Values from experiment

Researchers measured Ba(NH2)2 and found that its monoclinic angle β is 123.5 °.

Researchers measured Na0.9Mo6O17 (monoclinic) and found that its monoclinic angle β is 89.9 °.

When Sb3Te4GaCl4 (monoclinic) is measured, the monoclinic angle β is 111.8 °.

When K3Cu5AlO2(AsO4)4 (dmisokolovite, monoclinic) is measured, the monoclinic angle β is 91.716 °.

When NaNiSO4F(H2O)2 (monoclinic) is measured, the monoclinic angle β is 113.89 °.

When LiTa3O8 (lithiowodginite) is measured, the monoclinic angle β is 91.07 °.

Researchers measured Na2CaMg(PO4)2 (brianite) and found that its monoclinic angle β is 91.2 °.

When Sm2Co3Ge5 (Lu2Co3Si5 type) is measured, the monoclinic angle β is 91.3 °.

When SrK2P2O7 is measured, the monoclinic angle β is 105.79 °.

When BaMnCrF7 (BaMnFeF7 type) is measured, the monoclinic angle β is 94.58 °.

Researchers measured KOH(H2O) (monoclinic angle is gamma in setting P1121/a) and found that its monoclinic angle β is 109.7 °.

When LiAlSi4O10 (petalite, 298 K) is measured, the monoclinic angle β is 105.9 °.